Values from experiment

Task: give the experimental result for GdFeO3.
Answer: magnetic order antiferromagnetic

Task: give the experimental result for AgCrS2 (rhombohedral).
Answer: magnetic order antiferromagnetic

Task: give the experimental result for SmNiO3.
Answer: magnetic order antiferromagnetic

Task: give the experimental result for UNi0.7Fe0.3Al (P-62m, ZrNiAl type).
Answer: magnetic order ferromagnetic